Reported measurements

In the laboratory, CaSO4(H2O)0.5 (hemihydrate, 298 K) shows a formation enthalpy of -1575.3 kJ/mol.
In the laboratory, P (red, relative to white phosphorus, 298 K) shows a formation enthalpy of -17.57 kJ/mol.
According to lab measurements, Rb2SeO4 (powder, 298.15 K) has a formation enthalpy of -1116.5 kJ/mol.
According to lab measurements, Si3N4 (P63, β) has a formation enthalpy of -852 kJ/mol.
In the laboratory, KH2PO4 (298 K) shows a formation enthalpy of -1568.3 kJ/mol.
In the laboratory, Fe2SiO4 (fayalite, 298 K) shows a formation enthalpy of -1479.9 kJ/mol.
In the laboratory, Mg2Sn (Fm-3m, CaF2 type (C1), 298 K) shows a formation enthalpy of -80.5 kJ/mol.
According to lab measurements, ZrO2 (monoclinic, 298 K) has a formation enthalpy of -1100.6 kJ/mol.
In the laboratory, CrI3 (298 K) shows a formation enthalpy of -204 kJ/mol.
According to lab measurements, ZnO (zincite, 298 K) has a formation enthalpy of -348 kJ/mol.
According to lab measurements, GeO2 (amorphous, 298 K) has a formation enthalpy of -537 kJ/mol.
In the laboratory, S (monoclinic β, 298 K) shows a formation enthalpy of 0.3 kJ/mol.
In the laboratory, MnF2 (P42/mnm, rutile, 298 K) shows a formation enthalpy of -849.4 kJ/mol.
In the laboratory, Al2SiO5 (kyanite, 298 K) shows a formation enthalpy of -2596 kJ/mol.
According to lab measurements, Ag2FeGeTe4 (298 K) has a formation enthalpy of -166.6 kJ/mol.
In the laboratory, PdTe (298 K) shows a formation enthalpy of -39 kJ/mol.
In the laboratory, PbSiO3 (298 K) shows a formation enthalpy of -1150.5 kJ/mol.
In the laboratory, Fe3O4 (298 K) shows a formation enthalpy of -1100 kJ/mol.
According to lab measurements, Be(OH)2 (298 K) has a formation enthalpy of -907.5 kJ/mol.
According to lab measurements, Co9S8 has a formation enthalpy of -820 kJ/mol.
In the laboratory, SbBr3 (298 K) shows a formation enthalpy of -260 kJ/mol.
According to lab measurements, UO3 (α, 298.15 K) has a formation enthalpy of -1212.4 kJ/mol.
In the laboratory, MnSO4 (298 K) shows a formation enthalpy of -1047 kJ/mol.
In the laboratory, KCaCl3 (orthorhombic, 298 K) shows a formation enthalpy of -1244.3 kJ/mol.